Experimental results

As measured, V2O5 is found to have a melting point of 656 °C.
As measured, SO3 (α) is found to have a melting point of 62.3 °C.
Au0.863Ag0.137 (solidus) was studied experimentally, and its melting point equals 1035 °C.
MoF6 (cubic) was studied experimentally, and its melting point equals 17.5 °C.
W2C was studied experimentally, and its melting point equals 2800 °C.
GeO2 was studied experimentally, and its melting point equals 1090 °C.
(NPBr2)3 was studied experimentally, and its melting point equals 191 °C.
Bi2Te3 (approximate) was studied experimentally, and its melting point equals 585 °C.
HNO3(H2O) (solid) was studied experimentally, and its melting point equals -37.62 °C.
TbB4 (tetragonal) was studied experimentally, and its melting point equals 2600 °C.
As measured, Cr3Pt is found to have a melting point of 1500 °C.
Ti2Be17 (congruent, ±50 °C) was studied experimentally, and its melting point equals 1670 °C.
As measured, GaS (hexagonal lamellar) is found to have a melting point of 962 °C.
As measured, BaTi2O5 is found to have a melting point of 1320 °C.
S (monoclinic) was studied experimentally, and its melting point equals 120 °C.
As measured, CuO (incongruent) is found to have a melting point of 1122 °C.
Fe2(MoO4)3 was studied experimentally, and its melting point equals 940 °C.
As measured, W (rounded to nearest 100 °C) is found to have a melting point of 3400 °C.
SiS2 (approximate) was studied experimentally, and its melting point equals 1090 °C.
As measured, ScCl3 (R-3, FeCl3 type) is found to have a melting point of 967 °C.
As measured, NbBr5 (orthorhombic) is found to have a melting point of 265.2 °C.
LaCd (congruent) was studied experimentally, and its melting point equals 946 °C.
As measured, Fe(NO3)3(H2O)9 (monoclinic) is found to have a melting point of 47.2 °C.
As (gray, under pressure, 36 atm) was studied experimentally, and its melting point equals 814 °C.
As measured, Cu (polycrystal, oxygen-free high conductivity) is found to have a melting point of 1083 °C.
Ti2O3 was studied experimentally, and its melting point equals 1930 °C.
As measured, Ti3O5 is found to have a melting point of 1780 °C.
As measured, Y3Al5O12 (Ia-3d, garnet, Yb-doped) is found to have a melting point of 1970 °C.
NOF (solid, triple point) was studied experimentally, and its melting point equals -132.5 °C.
CaMg2Al16O27 was studied experimentally, and its melting point equals 1760 °C.
As measured, CaF2 is found to have a melting point of 1403 °C.
TbBr3 was studied experimentally, and its melting point equals 830 °C.